Measured properties

formula	defect level below the conduction band (lab-measured) [eV]
GaAs (double donor, (0/+) level, thermal activation energy for electron emission, for EL2 (As antisite))	0.76
Si (for Nd)	0.33
GaP (F-43m, zincblende, deep donor, P site, for O)	0.89
Si (for Zn)	0.55
Si (acceptor, (0/-), E-centre, for vacancy-phosphorus pair)	0.44
GaAs (deep donor, (0/+) transition, for EL2 defect (As antisite related))	0.75
Si (donor, neutral S center, for S)	0.11
Si (donor (0/+), interstitial, for Ti)	0.27
ZnO (E4 centre, tentatively assigned to oxygen vacancy, for O vacancy)	0.57
GaP (donor, neutral state, for O)	0.9
Si (Co-related electron trap in n-type, activation energy, for Co)	0.42
GaP (isoelectronic acceptor, N on P site, for N)	0.01
GaAs (simple donor, ionization energy, for Se)	0.006
Si (acceptor, for vacancy-oxygen pair)	0.17
Si (donor, (0/+), interstitial boron, negative-U centre, electron-irradiated, for B)	0.13
Si (P, As or Sb paired with vacancy, heavily doped n-type, for donor-vacancy complex (E centre))	0.43